Values from experiment

composition & method & size of the valence band offset [eV] \\
\hline
AlN (film, AlN/GaN growth order, on SiC or Al2O3, with GaN, GaN's edge is higher) & experiment & 0.8 \\
HfO2 (film, with GaAs, GaAs's edge is higher) & experiment & 2.59 \\
AlAs (with GaAs, GaAs's edge is higher, 300 K) & experiment & 0.44 \\
GaN (heterojunction listed as AlN/GaN, on SiC or Al2O3, with AlN, GaN's edge is higher) & experiment & 0.57 \\
GaAs (with AlAs, GaAs's edge is higher) & experiment & 0.5 \\
Sc2O3 (film, pulsed laser deposited film, with GaN, GaN's edge is higher) & experiment & 0.8 \\
Zn0.83Mg0.17O (film, sputtered (Zn,Mg)O, with CuIn0.7Ga0.3Se2, CuIn0.7Ga0.3Se2's edge is higher) & experiment & 2.2 \\
HgTe (film, (100) face, average of two growth sequences, non-commutative, with ZnTe) & experiment & 0.356 \\